Values from experiment

## Co (hexagonal, K1, 298 K)
Experimental results
magnetic anisotropy constant: 0.53 MJ/m³

## Mn4N (film, uniaxial perpendicular Ku, film on SrTiO3(001), shape anisotropy corrected, 298 K)
Experimental results
magnetic anisotropy constant: 0.1 MJ/m³